Laboratory data

In the laboratory, Al2SiO4F2 (at 589 nm, topaz, colourless, Thomas Range, greatest principal value) shows a refractive index of 1.618.

According to lab measurements, LiYF4 (at 435.8 nm, undoped, along c) has a refractive index of 1.4839.

In the laboratory, Cu2Mg2(CO3)(OH)6(H2O)2 (C2/c, at 589 nm, callaghanite, greatest principal value) shows a refractive index of 1.68.

According to lab measurements, ZnTe (at 633 nm, cubic (-43m)) has a refractive index of 2.99.

In the laboratory, LiSc(SO4)2 (at 589 nm, greatest principal value) shows a refractive index of 1.55.

According to lab measurements, CdSe (at 3390 nm, hexagonal (6mm), along c) has a refractive index of 2.471.

According to lab measurements, FeSi2 (film, at 1549.8 nm, β, orthorhombic, epitaxial on Si) has a refractive index of 6.42.

According to lab measurements, CdSe (at 3390 nm, in the basal plane) has a refractive index of 2.452.

In the laboratory, Au (at 550 nm, fcc) shows a refractive index of 0.331.

In the laboratory, Bi (yellow light) shows a refractive index of 1.9.

According to lab measurements, Na2Fe5(Si8O22)(OH)2 (at 589 nm, riebeckite, least principal value) has a refractive index of 1.675.

According to lab measurements, Ca3(PO4)2 has a refractive index of 1.63.

According to lab measurements, Zn (at 668 nm) has a refractive index of 2.62.

According to lab measurements, KMg2B11O19(H2O)9 (at 589 nm, kaliborite, greatest principal value) has a refractive index of 1.55.

According to lab measurements, ZrO2 has a refractive index of 2.24.

According to lab measurements, NaAlSi2O6 (at 589 nm, jadeite, greatest principal value) has a refractive index of 1.665.

According to lab measurements, Mg3Si2O5(OH)4 (at 589 nm, serpentine, monoclinic, least principal value) has a refractive index of 1.55.

According to lab measurements, Si (bulk) has a refractive index of 3.44.

According to lab measurements, Al2O3 (at 589.3 nm, sapphire, in the basal plane) has a refractive index of 1.768.

In the laboratory, SrF2 (at 300 nm) shows a refractive index of 1.459.

In the laboratory, SiO2 (amorphous, at 578 nm, fused silica) shows a refractive index of 1.459.

In the laboratory, BaTiO3 (tetragonal, wavelength within 546-633 nm, in the basal plane) shows a refractive index of 2.44.

In the laboratory, MnSO4(H2O)5 (at 589 nm, triclinic, least principal value) shows a refractive index of 1.495.

According to lab measurements, Nb0.67Ti0.33 (at 1000 nm, annealed 1200 C) has a refractive index of 2.06.

In the laboratory, LiYF4 (I41/a, at 600 nm, scheelite, in the basal plane) shows a refractive index of 1.443.

In the laboratory, Cu3(MoO4)2(OH)2 (P21/c, at 589 nm, lindgrenite, least principal value) shows a refractive index of 1.93.

According to lab measurements, Ca4Na2Al4(PO4)4O2F6(H2O)5 (at 589 nm, morinite, least principal value) has a refractive index of 1.551.

According to lab measurements, LiNbO3 (amorphous, film, at 632.8 nm, laser-deposited in 0.06 mbar oxygen, 298 K) has a refractive index of 2.23.

According to lab measurements, Co2(UO2)6(SO4)3(OH)10(H2O)16 (cobalt-zippeite, orthorhombic) has a refractive index of 1.779.

According to lab measurements, Zn2SiO4 (at 589 nm, willemite, single listed value) has a refractive index of 1.69.

In the laboratory, CsAlSi2O6 (at 589 nm, pollucite, single value listed) shows a refractive index of 1.517.

According to lab measurements, NH4Al(SeO4)2(H2O)12 (at 589 nm, alum) has a refractive index of 1.4856.